Values from experiment

As measured, GaAs (F-43m, zincblende, donor, for Pb) is found to have a defect level below the conduction band of 0.0058 eV. Ge (acceptor, -/2-, substitutional, for Ag) was studied experimentally, and its defect level below the conduction band equals 0.29 eV. Si (interstitial Ti, dilute limit, for Ti) was studied experimentally, and its defect level below the conduction band equals 0.3 eV. As measured, Si (substitutional P bound to a vacancy, for phosphorus-vacancy pair) is found to have a defect level below the conduction band of 0.4 eV. As measured, Si (gamma-irradiated boron-doped p-type, for A centre) is found to have a defect level below the conduction band of 0.17 eV. As measured, Ge (acceptor, second level, for Au) is found to have a defect level below the conduction band of 0.2 eV. As measured, Si (electron-irradiated, for oxygen-vacancy pair) is found to have a defect level below the conduction band of 0.18 eV. Si (negatively charged divacancy, for divacancy) was studied experimentally, and its defect level below the conduction band equals 0.4 eV. As measured, Si (n-type, electron-irradiated, tentative assignment, for vacancy-phosphorus pair, 21 K) is found to have a defect level below the conduction band of 0.43 eV. As measured, GaP (isoelectronic electron trap, nearest-neighbour pair, for Zn-O complex) is found to have a defect level below the conduction band of 0.3 eV. As measured, Si (Pt-H1 level, for Pt-H complex) is found to have a defect level below the conduction band of 0.55 eV. Si (acceptor, H0/H- transition, isolated monatomic hydrogen, approximate, for H) was studied experimentally, and its defect level below the conduction band equals 0.6 eV. As measured, GaAs (deep acceptor, Cr3+/Cr2+; semi-insulating, for Cr) is found to have a defect level below the conduction band of 0.8 eV. GaN (deep acceptor, thermal activation energy of electron emission, Fe-doped HEMT buffer, for Fe) was studied experimentally, and its defect level below the conduction band equals 0.52 eV. As measured, GaAs (acceptor, Cr d4/d3 level, optical threshold, semi-insulating sample, for Cr, 77 K) is found to have a defect level below the conduction band of 0.76 eV. As measured, Si (single negative charge state, neutron irradiated, for divacancy) is found to have a defect level below the conduction band of 0.39 eV. SiC (acceptor, Si site, for V) was studied experimentally, and its defect level below the conduction band equals 0.6 eV. As measured, Si (trap E260, apparent activation energy, for TiH3 complex) is found to have a defect level below the conduction band of 0.55 eV. As measured, RbCl (thermal ionization energy of the metastable shallow state, not the F center ground state, for F center with shallowly trapped extra electron (bound polaron)) is found to have a defect level below the conduction band of 0.28 eV. GaN (attributed to N vacancy, for N vacancy) was studied experimentally, and its defect level below the conduction band equals 0.25 eV. Si (for phosphorus-vacancy complex) was studied experimentally, and its defect level below the conduction band equals 0.46 eV. SiC (film, 6H, tentative assignment, one of inequivalent sites, N-doped epitaxial layer, irradiated or implanted, for Si vacancy) was studied experimentally, and its defect level below the conduction band equals 0.62 eV. As measured, Si (double donor, neutral centre (0/+), isolated substitutional site, for Se) is found to have a defect level below the conduction band of 0.31 eV. Ge (donor ionisation energy, for P) was studied experimentally, and its defect level below the conduction band equals 0.012 eV. C (Fd-3m, film, diamond, deuterium-related donor, B-doped layer deuterated, annealed 520 C 0.5 h, for D) was studied experimentally, and its defect level below the conduction band equals 0.23 eV. As measured, Si (donor, approximate, for As) is found to have a defect level below the conduction band of 0.05 eV. Si (for divacancy) was studied experimentally, and its defect level below the conduction band equals 0.39 eV. Si (acceptor, irradiated, for A center) was studied experimentally, and its defect level below the conduction band equals 0.17 eV. As measured, Si (double donor, +/++ level, metastable state of negative-U centre, for oxygen-related thermal double donor) is found to have a defect level below the conduction band of 0.15 eV. As measured, Si (acceptor, metastable configuration, for phosphorus substitutional-carbon interstitial complex (PsCi)) is found to have a defect level below the conduction band of 0.3 eV. ZnS (Fe2+ d level, substitutional on cation site, for Fe) was studied experimentally, and its defect level below the conduction band equals 2.3 eV. SiC (6H, donor, for V) was studied experimentally, and its defect level below the conduction band equals 1.5 eV.